Values from experiment

[lab-measured] RbCl (low temperature): electronic permittivity = 2.2
[lab-measured] SnS (orthorhombic, along a): electronic permittivity = 14